{"formula": "Li2IrO3 (C2/m, α, for Ir)", "source": "experimental", "effective paramagnetic moment [μB]": 1.8}
{"formula": "U0.98Th0.02Al2 (Curie-Weiss fit above 60 K, for U)", "source": "experimental", "effective paramagnetic moment [μB]": 3}
{"formula": "Fe0.107Co0.893As3 (Im-3, skutterudite, after subtracting CoAs3 core diamagnetism, for Fe)", "source": "experimental", "effective paramagnetic moment [μB]": 2.7}
{"formula": "KMnF3 (for Mn)", "source": "experimental", "effective paramagnetic moment [μB]": 6.2}
{"formula": "YbAu3 (for Yb)", "source": "experimental", "effective paramagnetic moment [μB]": 4.5}
{"formula": "SrCo2P2 (Curie-Weiss fit 200-300 K, for Co, along a)", "source": "experimental", "effective paramagnetic moment [μB]": 1.6}
{"formula": "Co(NH4)2(SO4)2(H2O)6 (Tutton salt, for Co, along principal axis 1, 296 K)", "source": "experimental", "effective paramagnetic moment [μB]": 5.2}
{"formula": "TbCo2Ge2 (I4/mmm, powder, ThCr2Si2 type, for Tb)", "source": "experimental", "effective paramagnetic moment [μB]": 10}
{"formula": "CoF2 (for Co)", "source": "experimental", "effective paramagnetic moment [μB]": 5.1}
{"formula": "K2ReI6 (from Curie-Weiss law with Weiss constant of 70 degrees, for Re)", "source": "experimental", "effective paramagnetic moment [μB]": 3.6}
{"formula": "Pr (fit above 77 K, for Pr)", "source": "experimental", "effective paramagnetic moment [μB]": 3.6}
{"formula": "MnO (Fm-3m, for Mn)", "source": "experimental", "effective paramagnetic moment [μB]": 6}